composition	optical gap (experimental) [eV]
Si (amorphous, film, cubic-law plot, (E alpha n)^1/3 extrapolation, low-pressure CVD film, spectroscopic ellipsometry)	1.35
SnO2 (film, tetragonal, direct allowed, 1 wt% Al-doped, nanocrystalline, 4.6 nm crystallites, optical absorption, 298 K)	4.03
Si (mostly optical data, may exceed electronic gap)	1.1
K2Fe4O7 (powder, from absorption edge at 858 nm, UV-visible diffuse reflectance)	1.44
HfSiO4 (amorphous, film, sputtered from silicate target without bias, composition approximate)	5.92
CdS (film, chemical bath deposited layer in solar cell, quantum efficiency spectrum)	2.48
TiO2 (P42/mnm, film, rutile, indirect, water-stabilized plasma sprayed coating, oxygen-deficient, 8.5% porosity, optical absorption edge)	3.12
ZnO (P63mc, film, wurtzite, direct, nanostructured polycrystalline film, optical absorption)	3.01